Measured properties

Researchers measured Cd3P2 (incongruent) and found that its melting point is 740 °C.
Researchers measured Tl2SnSe3 (congruent) and found that its melting point is 472 °C.
When W is measured, the melting point is 3390 °C.
When HfCl4 (under its own vapour pressure, made from HfO2 containing 0.3% Zr) is measured, the melting point is 434 °C.
Researchers measured F5TeOSO2OH and found that its melting point is -9.2 °C.
Researchers measured TiC and found that its melting point is 3130 °C.
When Li2Zn3 is measured, the melting point is 520 °C.
Researchers measured CuI and found that its melting point is 590 °C.
When ZnZrSiO5 is measured, the melting point is 2080 °C.
When Sb is measured, the melting point is 629 °C.
Researchers measured Li3PO4 and found that its melting point is 1220 °C.
When PbZrO3 is measured, the melting point is 1570 °C.
Researchers measured Ta2O5 and found that its melting point is 1880 °C.
Researchers measured SnBr4 and found that its melting point is 30 °C.
Researchers measured PbF4 (approximate) and found that its melting point is 600 °C.
Researchers measured MoSi2 (ceramic) and found that its melting point is 2100 °C.
When S4N4 is measured, the melting point is 187 °C.
When Li2Nb28O71 is measured, the melting point is 1270 °C.
When BiF3 is measured, the melting point is 727 °C.
When HfB2 (approximate) is measured, the melting point is 3250 °C.
When Y is measured, the melting point is 1520 °C.
When SbCl3 (orthorhombic) is measured, the melting point is 73 °C.
When CdBr2 (CdI2 type) is measured, the melting point is 585 °C.
Researchers measured Cs2SO4 and found that its melting point is 1000 °C.